Researchers measured Mg0.9906Co0.0094O (powder, 294 K) and found that its unit cell is a = 4.212 Å. Researchers measured Tm (P63/mmc, close-packed hexagonal, 298 K) and found that its unit cell is a = 3.538 Å, c = 5.554 Å. When MgAl22O34 (P63/mmc, beta alumina) is measured, the unit cell is a = 5.56 Å, c = 22.55 Å. When Cd(OH)1.7Cl0.3 (P-3m1, C6 type) is measured, the unit cell is a = 3.53 Å, c = 5.03 Å. Researchers measured B4C (rhombohedral) and found that its unit cell is a = 5.6 Å, c = 12.07 Å. Researchers measured Mg2SiO4 (Fd-3m, spinel) and found that its unit cell is a = 8.09 Å. When KC8 is measured, the unit cell is a = 4.961 Å, b = 8.592 Å. Researchers measured EuAg5 (P6/mmm, powder, CaCu5 type) and found that its unit cell is a = 5.62 Å, c = 4.644 Å. When BaZnF4 is measured, the unit cell is a = 5.841 Å, b = 14.563 Å, c = 4.206 Å. When Th (fcc, 298 K) is measured, the unit cell is a = 5.084 Å. Researchers measured TiC0.84 (fcc) and found that its unit cell is a = 4.323 Å. Researchers measured Nb3Ga (Pm-3n, A15) and found that its unit cell is a = 5.17 Å.